Reported measurements

SnTe3O8 (cubic, incongruent) was studied experimentally, and its melting point equals 917 °C.
As measured, TiMn3 (incongruent) is found to have a melting point of 1250 °C.
SiC (F-43m, 3C) was studied experimentally, and its melting point equals 2793 °C.
TiO2 (ceramic) was studied experimentally, and its melting point equals 1840 °C.
YbBr3 was studied experimentally, and its melting point equals 943 °C.
As measured, VN (fcc) is found to have a melting point of 2050 °C.
As measured, MnCl2 (CdCl2 type) is found to have a melting point of 654 °C.
Bi2O3 (α (bismite)) was studied experimentally, and its melting point equals 825 °C.
URe2 (congruent) was studied experimentally, and its melting point equals 2200 °C.
As measured, USi (incongruent, peritectic) is found to have a melting point of 1575 °C.
As measured, NaNO3 is found to have a melting point of 318 °C.
ZnO (zincite) was studied experimentally, and its melting point equals 1975 °C.
As measured, EuO is found to have a melting point of 1967 °C.
As measured, Mg17Sr2 is found to have a melting point of 606 °C.
KCu4I5 (incongruent) was studied experimentally, and its melting point equals 332 °C.
ClO2 (solid) was studied experimentally, and its melting point equals -60 °C.